Laboratory data

By experiment, one obtains for ZnO (P63mc, film, wurtzite, E1) a zone-centre LO phonon of 587 cm⁻¹.
By experiment, one obtains for InN (P63mc, wurtzite, A1, 488 nm excitation, 300 K) a zone-centre LO phonon of 583 cm⁻¹.
By experiment, one obtains for AlN (E1, ordinary ray, in the basal plane) a zone-centre LO phonon of 895 cm⁻¹.
Measurements on PbTe yield a zone-centre LO phonon of 112 cm⁻¹.
By experiment, one obtains for LiF (film, 298 K) a zone-centre LO phonon of 675 cm⁻¹.
Measurements on SrS yield a zone-centre LO phonon of 282 cm⁻¹.
By experiment, one obtains for CdS (P63mc, wurtzite, E1) a zone-centre LO phonon of 307 cm⁻¹.
Measurements on Ga0.508In0.492P (film, InP-like mode, partially ordered alloy, 298 K) yield a zone-centre LO phonon of 363.1 cm⁻¹.
By experiment, one obtains for AlSb a zone-centre LO phonon of 336 cm⁻¹.
By experiment, one obtains for ZnO (film, A1, Sb-doped (0.7 and 2.3 at.% Sb), 298 K) a zone-centre LO phonon of 575 cm⁻¹.
Measurements on GaAs yield a zone-centre LO phonon of 297.3 cm⁻¹.
Measurements on CdS (P63mc, wurtzite, A1, along c) yield a zone-centre LO phonon of 306 cm⁻¹.
By experiment, one obtains for BeO (P63mc, wurtzite, A1) a zone-centre LO phonon of 1085 cm⁻¹.
Measurements on SiC (infrared Lorentz oscillator parameter) yield a zone-centre LO phonon of 960 cm⁻¹.
Measurements on ZnTe (zincblende) yield a zone-centre LO phonon of 205 cm⁻¹.
Measurements on GaSb (300 K) yield a zone-centre LO phonon of 241 cm⁻¹.
By experiment, one obtains for KI (at 77 or 295 K) a zone-centre LO phonon of 141 cm⁻¹.
By experiment, one obtains for CaO a zone-centre LO phonon of 577 cm⁻¹.
By experiment, one obtains for In0.53Ga0.47As (zincblende, GaAs-type mode, grown on (111) InP, 298 K) a zone-centre LO phonon of 270.5 cm⁻¹.
By experiment, one obtains for GaAs (semi-insulating, unirradiated, 298 K) a zone-centre LO phonon of 296.6 cm⁻¹.
Measurements on Ge yield a zone-centre LO phonon of 302 cm⁻¹.
Measurements on MgTe (300 K) yield a zone-centre LO phonon of 292 cm⁻¹.
Measurements on NaI (Fm-3m, NaCl type) yield a zone-centre LO phonon of 176 cm⁻¹.
By experiment, one obtains for GaN (A1, extraordinary ray, along c) a zone-centre LO phonon of 744 cm⁻¹.
Measurements on SiC yield a zone-centre LO phonon of 950 cm⁻¹.
By experiment, one obtains for CdS0.54Se0.46 (A1, upper of two modes, along c) a zone-centre LO phonon of 294 cm⁻¹.
Measurements on InP (F-43m, zincblende, 300 K) yield a zone-centre LO phonon of 344.5 cm⁻¹.
By experiment, one obtains for Zn0.97Mn0.03S (F-43m, zincblende, 300 K) a zone-centre LO phonon of 350 cm⁻¹.
By experiment, one obtains for ZnS (zincblende) a zone-centre LO phonon of 352 cm⁻¹.
By experiment, one obtains for ZnS0.072Se0.928 (upper of two LO modes) a zone-centre LO phonon of 305.7 cm⁻¹.
Measurements on ZnO (P63mc, film, wurtzite, E1, nitrogen-doped sputtered film, defect-activated peak, 298 K) yield a zone-centre LO phonon of 590 cm⁻¹.
Measurements on CdSe0.15Te0.85 (F-43m, zincblende, CdSe-like mode, 300 K) yield a zone-centre LO phonon of 184 cm⁻¹.